Laboratory data

In the laboratory, KCN (593 to 903 K) shows an activation energy of ionic conduction of 1.34 eV.
According to lab measurements, KI (extrinsic, low-temperature range, 493 to 673 K) has an activation energy of ionic conduction of 0.8531 eV.
In the laboratory, YBa2Cu3O7 (ceramic, orthorhombic, oxygen-deficient (O7-x), bulk, from log σT, for O) shows an activation energy of ionic conduction of 1.51 eV.
According to lab measurements, AlCl3 (polycrystal, 423 to 462 K) has an activation energy of ionic conduction of 1.76 eV.
According to lab measurements, (ZrO2)0.9(Sm2O3)0.1 (from conductivity in air, for O, 1073 to 1573 K) has an activation energy of ionic conduction of 0.95 eV.
In the laboratory, Na2S (Fm-3m, antifluorite, below 520 C, for Na) shows an activation energy of ionic conduction of 0.75 eV.
According to lab measurements, LiBr (Fm-3m, NaCl structure, 303 to 573 K) has an activation energy of ionic conduction of 0.56 eV.
According to lab measurements, AgBr (from fit of sigma, 618 to 683 K) has an activation energy of ionic conduction of 1.13 eV.
In the laboratory, LiNbO3 (stoichiometric, in 1 atm O2, above 700 C, for Li) shows an activation energy of ionic conduction of 2.12 eV.
In the laboratory, AgAl11O17 (β-alumina, for Ag) shows an activation energy of ionic conduction of 0.16 eV.
In the laboratory, Pb(Zn0.3333Nb0.6667)0.955Ti0.045O3 (ceramic, attributed to doubly ionised oxygen vacancies, for O) shows an activation energy of ionic conduction of 0.59 eV.
In the laboratory, H3OUO2PO4(H2O)3 (ceramic, proton conduction, high-temperature phase, sintered disc, for H, 298 K) shows an activation energy of ionic conduction of 0.34 eV.
According to lab measurements, NaI (from fit of sigma, not sigma T, 573 to 934 K) has an activation energy of ionic conduction of 1.42 eV.
According to lab measurements, Cu2HgI4 (powder, α, pressed powder, 340 to 353 K) has an activation energy of ionic conduction of 0.59 eV.
According to lab measurements, KI (extrinsic, low-temperature region, for K) has an activation energy of ionic conduction of 1 eV.
According to lab measurements, NaF (Fm-3m, NaCl structure, 603 to 1253 K) has an activation energy of ionic conduction of 1.42 eV.